Laboratory data

- B2O3 (approximate): melting point (measured) 450 °C
- Nb2Ge: melting point (measured) 1910 °C
- Mg2Al4Si5O18 (cordierite, incongruent): melting point (measured) 1470 °C
- BaHg (congruent): melting point (measured) 822 °C
- PbWO4 (β): melting point (measured) 1120 °C
- GaS: melting point (measured) 965 °C
- Cu2ZnSnS4 (kesterite): melting point (measured) 990 °C
- Eu (Im-3m, bcc): melting point (measured) 826 °C
- NbC: melting point (measured) 3610 °C
- Be (P63/mmc, hcp): melting point (measured) 1283 °C
- Ti5P3 (congruent): melting point (measured) 2100 °C
- PbBi2Te4 (rhombohedral, incongruent): melting point (measured) 591 °C